Experimental results

Researchers measured Ti64Co24Fe8H87.2 (Fd-3m, E93, for H, 210 to 290 K) and found that its activation energy of diffusion is 281 meV.
Researchers measured Mg2NiH0.27 (α, for H, 290 to 360 K) and found that its activation energy of diffusion is 370 meV.
When Pd (Fm-3m, fcc, dilute concentration, for D) is measured, the activation energy of diffusion is 206 meV.
Researchers measured PdH0.71 (β, fcc, below 200 K, for H) and found that its activation energy of diffusion is 130 meV.